U (orthorhombic, for U-U, 298 K) by measurement -> bond length 2.8 Å
ZrBr4 (shortest (terminal) of three M-X distances in the MX6 octahedron, for Zr-Br) by measurement -> bond length 2.5 Å
Ca2SiO4 (Pnma, olivine, M1 site, mean of six, for Ca-O) by measurement -> bond length 2.4 Å
Zn (P63/mmc, hexagonal, shorter of two neighbour distances, for Zn-Zn) by measurement -> bond length 2.6 Å
SiO2 (β-quartz, average Si-O distance, for Si-O) by measurement -> bond length 1.6 Å
Bi3Ti1.5W0.5O9 (Cmc21, powder, Aurivillius, orthorhombic A2_1am, shortest apical bond, mixed Ti/W site, for Ti-O, 298 K) by measurement -> bond length 1.8 Å
Hg (R-3m, α, rhombohedral, for Hg-Hg, 78 K) by measurement -> bond length 3 Å
(NH4)2SnBr3Cl(H2O) (shorter of two Sn-Br bonds, for Sn-Br) by measurement -> bond length 2.7 Å
FeSb2 (Pnnm, longer of two Fe-Sb distances, for Fe-Sb) by measurement -> bond length 2.6 Å
ZrSe2 (CdX2 type (layered), for Zr-Se) by measurement -> bond length 2.7 Å
SrAg2Si2 (I4/mmm, ThCr2Si2 type, for Si-Si) by measurement -> bond length 2.3 Å
BaAg2SnSe4 (I222, for Sn-Se) by measurement -> bond length 2.6 Å
LiH3(SeO3)2 (Pc, O(4)-H(3), for O-H, 298 K) by measurement -> bond length 1 Å
Cr (for Cr-Cr) by measurement -> bond length 2.5 Å
Pt(NH3)4PtCl4 (Magnus' green salt, Pt-Pt separation within the linear chains, for Pt-Pt) by measurement -> bond length 3.2 Å
Eu4B4O11F2 (C2/c, mean in BO4 tetrahedra, for B-O, 293 K) by measurement -> bond length 1.5 Å
Na2S (Fm-3m, antifluorite, for Na-S) by measurement -> bond length 2.8 Å
SnTe (NaCl type, for Sn-Te) by measurement -> bond length 3.1 Å
K (Im-3m, bcc, for K-K, 78 K) by measurement -> bond length 4.5 Å
FeGe2 (for Fe-Fe) by measurement -> bond length 2.5 Å
KBr (for K-Br, 473 K) by measurement -> bond length 3.3 Å
Fe2.25Si0.75O4 (Fd-3m, spinel, octahedral site, for Fe-O) by measurement -> bond length 2.1 Å
NiSeO4(H2O)6 (P41212, NiSO4.6H2O type, Se-O(5), for Se-O) by measurement -> bond length 1.6 Å
Mo42Ge58 (amorphous, from Mo edge, for Mo-Ge, 298 K) by measurement -> bond length 2.6 Å
K2SnCl4(H2O) (average of the three bonds in the pyramidal Sn(II) site, for Sn-Cl) by measurement -> bond length 2.6 Å
Fe90Zr10 (amorphous, annealed at 623 K, longer of two fitted subshells, for Zr-Zr, 298 K) by measurement -> bond length 3.3 Å
BrF2SbF6 (bond within BrF2+, for Br-F) by measurement -> bond length 1.7 Å
Ar (fcc, extrapolated to 0 K and zero pressure, for Ar-Ar, 0 K) by measurement -> bond length 3.8 Å
GaAs (from lattice constant, for Ga-As) by measurement -> bond length 2.5 Å
AlP (four-coordinate structure, for Al-P) by measurement -> bond length 2.4 Å
Li22Si5 (F-43m, for Li-Si) by measurement -> bond length 2.6 Å
ThGeO4 (I41/amd, powder, zircon, shorter set of four bonds, for Th-O, 300 K) by measurement -> bond length 2.4 Å